Values from experiment

composition & method & bond length [Å] \\
\hline
S (P21/c, β, monoclinic, mean, disordered S8 rings, for S-S) & experiment & 2.039 \\
La0.952Mn0.952O3 (R-3c, rhombohedral perovskite, for Mn-O, 300 K) & experiment & 1.948 \\
Al (cF4, for Al-Al, 298 K) & experiment & 2.864 \\
PbSe (Fm-3m, rock-salt, for Pb-Se) & experiment & 3.062 \\
Po (simple cubic, for Po-Po, 298 K) & experiment & 3.34 \\
Ru (for Ru-Ru) & experiment & 2.644 \\
NaF (Fm-3m, NaCl type (B1), for Na-F) & experiment & 2.307 \\
Xe (Fm-3m, fcc, very low temperature, for Xe-Xe) & experiment & 4.31 \\
MnTe (P63/mmc, NiAs type, for Mn-Mn) & experiment & 3.34 \\
LiBO2 (I-42d, chalcopyrite, for Li-O) & experiment & 1.96 \\
Mn15Si26 (I-42d, shortest of several inequivalent distances, for Si-Si) & experiment & 2.39 \\
RbMnFe(CN)6(H2O) (F-43m, high-temperature phase, for Fe-C) & experiment & 1.929 \\
PaOBr3 (C2, to O(2), bridging oxygen, for Pa-O) & experiment & 2.25 \\
NaI (Fm-3m, rock salt, for Na-I) & experiment & 3.24 \\
Be2C (Fm-3m, anti-fluorite, for Be-C) & experiment & 1.88 \\
Bi2O3 (α, first coordination sphere of two-shell fit, for Bi-O) & experiment & 2.18 \\
Ra (for Ra-Ra, 298 K) & experiment & 4.458 \\
UB12 (Fm-3m, powder, UB12 type, for U-B) & experiment & 2.785 \\
Co74B26 (amorphous, for Co-Co, 298 K) & experiment & 2.57 \\
WCr2O6 (P42/mnm, trirutile, Cr-Cr distance within edge-sharing octahedral dimer, for Cr-Cr) & experiment & 2.936 \\
Ba10(ReO5)6(OH)2 (axial bond of square pyramid, for Re-O) & experiment & 1.69 \\
MoOPO4 (NbOPO4 type, single short bond in distorted MO6 octahedron, for Mo-O) & experiment & 1.66 \\
Cd (P63/mmc, distorted hcp, six nearest neighbours in basal plane, for Cd-Cd, in the basal plane) & experiment & 2.96 \\
Mo6Br12(H2O)2 (I4/m, tetragonal, for Mo-Mo) & experiment & 2.63 \\
K2Pt(CN)4Br0.3(H2O)3 (Pt-Pt stacking distance along chain, for Pt-Pt) & experiment & 2.88 \\
Ga3Pt5 (Ga3Pt5 type (oC16), for Ga-Pt) & experiment & 2.59 \\
BN (tetrahedral structure, zinc blende or wurtzite, for B-N) & experiment & 1.565 \\
CsBeF3 (mean, 8-coordinated Cs, for Cs-F) & experiment & 3.13 \\
ReO3 (cubic, for Re-O) & experiment & 1.87 \\
EuBa2Cu3O7 (Pmmm, orthorhombic, Cu(2)-O(2) in-plane bond, for Cu-O) & experiment & 1.95 \\
CaTa4O11 (P6322, shortest, Ca-O(1), for Ca-O) & experiment & 2.46 \\
K2FeF5 (Pna21, mean to terminal F, for Fe-F) & experiment & 1.88 \\